Reported measurements

According to lab measurements, AsI3 (298 K) has a formation enthalpy of -15.5 kcal/mol. In the laboratory, S (monoclinic, 298 K) shows a formation enthalpy of 0.08 kcal/mol. According to lab measurements, (As2O5)3(H2O)5 (298 K) has a formation enthalpy of -1007.5 kcal/mol. According to lab measurements, PtS (cooperite) has a formation enthalpy of -19.6 kcal/mol. In the laboratory, NH4NO2 (solid) shows a formation enthalpy of -64.95 kcal/mol. According to lab measurements, ZrSi (Pnma, B27 orthorhombic) has a formation enthalpy of -35 kcal/mol. According to lab measurements, Mg(OH)2 has a formation enthalpy of -217.32 kcal/mol. According to lab measurements, Ca(PO3)2 (amorphous, glassy, 298 K) has a formation enthalpy of -587 kcal/mol.